Al5Nb34Ti35V5Zr21 (bcc) by measurement -> Vickers hardness 320 kgf/mm²
Al (microhardness, 20 g load, average) by measurement -> Vickers hardness 24.4 kgf/mm²
SiC (microhardness) by measurement -> Vickers hardness 3500 kgf/mm²
FeAsS (arsenopyrite, natural mineral, mean value, may contain Co) by measurement -> Vickers hardness 1010 kgf/mm²
AlN (P63mc, wurtzite) by measurement -> Vickers hardness 1200 kgf/mm²
RhSb3 by measurement -> Vickers hardness 300 kgf/mm²
MgAl2O4 (ceramic, spinel, HV0.1 load, dense) by measurement -> Vickers hardness 1500 kgf/mm²
WC (ceramic, microhardness, sintered without binder) by measurement -> Vickers hardness 2200 kgf/mm²
USi2 (I41/amd, ThSi2 type) by measurement -> Vickers hardness 700 kgf/mm²
YTaO4 (M) by measurement -> Vickers hardness 378 kgf/mm²
W2C by measurement -> Vickers hardness 1450 kgf/mm²
Al0.1CoCrFeNi by measurement -> Vickers hardness 100 kgf/mm²
TaB2 (HV 0.05 (50 gf load)) by measurement -> Vickers hardness 2500 kgf/mm²
Ti (99.95% purity) by measurement -> Vickers hardness 90 kgf/mm²
Cr7C3 (complex hexagonal, 50 g load) by measurement -> Vickers hardness 2100 kgf/mm²
FeAs2 (löllingite, mean for natural mineral, range 421-963) by measurement -> Vickers hardness 742 kgf/mm²